Measured properties

According to lab measurements, Zn (dilute, for Ga, along c, 611 to 688 K) has a diffusion prefactor D0 of 0.016 cm²/s.